Task: give the experimental result for GaAs (low doping, low electric field, 300 K).
Answer: hole mobility 400 cm²/(V s)

Q: What hole mobility has been measured for SiO2 (amorphous, film, approximate, intrinsic mobility at short times (about 10 ns), thermally activated, drift, 298 K)?
A: 2e-05 cm²/(V s).

Task: give the experimental result for SiC (6H).
Answer: hole mobility 95 cm²/(V s)

Q: What hole mobility has been measured for Ge (film, 6e+15 carriers per cm³, p-type epitaxial film 1.5-3 um on Si(100), 77 K)?
A: 2000 cm²/(V s).

Q: What hole mobility has been measured for Ge (typical values, 300 K)?
A: 1700 cm²/(V s).

Q: What hole mobility has been measured for BaTiO3 (298 K)?
A: 0.15 cm²/(V s).

Q: What hole mobility has been measured for CdSe (F-43m, zincblende, intrinsic)?
A: 10 cm²/(V s).

Task: give the experimental result for BaTiO3 (as-grown, KF flux grown, drift, 298 K).
Answer: hole mobility 0.0003 cm²/(V s)

Q: What hole mobility has been measured for CuInSe2 (film, 1e+16 carriers per cm³, p-type, spray-pyrolysed polycrystalline film, small grains 0.1-0.2 um)?
A: 0.2 cm²/(V s).

Task: give the experimental result for C (Fd-3m, film, diamond, boron-doped, highly oriented {100} film, highest value, 298 K).
Answer: hole mobility 278 cm²/(V s)

Q: What hole mobility has been measured for C (Fd-3m, film, 3.4e+16 carriers per cm³, diamond, p-type, as-grown, B-doped 3e19 cm-3, Hall)?
A: 31 cm²/(V s).

Task: give the experimental result for ZnO (film, 1.3e+17 carriers per cm³, Sb-doped p-type, MBE on Si(100), Hall, 298 K).
Answer: hole mobility 28 cm²/(V s)

Q: What hole mobility has been measured for ZnSe (F-43m, zincblende, typical moderately doped material, 300 K)?
A: 30 cm²/(V s).

Q: What hole mobility has been measured for CuInSe2 (3.5e+17 carriers per cm³, p-type)?
A: 5 cm²/(V s).

Q: What hole mobility has been measured for CuSc0.95Mg0.05O2 (4.5e+20 carriers per cm³, delafossite, small-polaron hopping, carrier density from thermopower model, log pO2 about -3.9, 1013 K)?
A: 0.03 cm²/(V s).

Task: give the experimental result for AlSb (300 K).
Answer: hole mobility 550 cm²/(V s)

Q: What hole mobility has been measured for Si (film, LPE from Cu-Al melt, Al-doped, resistivity 0.05 ohm cm)?
A: 99.5 cm²/(V s).

Q: What hole mobility has been measured for C (Fd-3m, film, diamond, B-doped CVD film, 6.4e16 cm-3 doping, Hall, 290 K)?
A: 1620 cm²/(V s).

Task: give the experimental result for C (diamond, heavy-mass holes, 300 K).
Answer: hole mobility 1600 cm²/(V s)

Task: give the experimental result for CuFeO2 (film, p-type sol-gel film, annealed at 700 C).
Answer: hole mobility 0.7 cm²/(V s)

Q: What hole mobility has been measured for CuI (p-type)?
A: 26 cm²/(V s).

Task: give the experimental result for Si (intrinsic, drift, 298 K).
Answer: hole mobility 505 cm²/(V s)

Q: What hole mobility has been measured for Hg0.45Cd0.55Te (p-type, 300 K)?
A: 20 cm²/(V s).

Q: What hole mobility has been measured for Cu2O (film, undoped, sputtered on quartz, before annealing, Hall)?
A: 10 cm²/(V s).

Q: What hole mobility has been measured for Cs3Sb (Fm-3m, cubic)?
A: 10 cm²/(V s).

Task: give the experimental result for GaAs (1e+16 carriers per cm³, low field, doping density 1e16 cm-3, 300 K).
Answer: hole mobility 330 cm²/(V s)

Task: give the experimental result for Ge (typical value, 300 K).
Answer: hole mobility 1900 cm²/(V s)

Task: give the experimental result for SiC (4H, 300 K).
Answer: hole mobility 120 cm²/(V s)

Q: What hole mobility has been measured for AlAs0.16Sb0.84 (film, 1.5e+16 carriers per cm³, p-type, Be-doped, MBE, Hall, 77 K)?
A: 342 cm²/(V s).

Task: give the experimental result for Sb2Te3 (film, (015)-oriented film, in-plane, approximate value, 298 K).
Answer: hole mobility 20 cm²/(V s)

Q: What hole mobility has been measured for PbTe (8.5e+18 carriers per cm³, p-type, carrier density from 77 K Hall coefficient, Hall, 296 K)?
A: 861 cm²/(V s).

Task: give the experimental result for Ge (diamond, drift, 300 K).
Answer: hole mobility 1800 cm²/(V s)